TlBa2Ca3Cu4O11 by measurement -> superconducting temperature 122 K
YBa2Cu3O7 (film, in situ film on SrTiO3, grown at 600 C) by measurement -> superconducting temperature 92 K
LaPtBN by measurement -> superconducting temperature 6.7 K
GdBa2Cu3O6.75 (slowly cooled from 800 C) by measurement -> superconducting temperature 58 K
La1.9Sr0.1CuO4 (tetragonal) by measurement -> superconducting temperature 33 K
BaPb0.75Bi0.25O3 (composition approximate) by measurement -> superconducting temperature 13 K
La76Au24 (amorphous) by measurement -> superconducting temperature 3.5 K
TaNb2HfZrTi (film, bcc, pulsed laser deposited) by measurement -> superconducting temperature 7.28 K
MoC0.75 (synthesized at 17 GPa) by measurement -> superconducting temperature 13 K
Nb0.9834H0.0166 (H dissolved in Nb) by measurement -> superconducting temperature 9 K
In2.9Mo15Se19 (P63/m) by measurement -> superconducting temperature 4.24 K
YBa2Cu3O7 (oxygen deficient perovskite, oxygen content 7-delta) by measurement -> superconducting temperature 94 K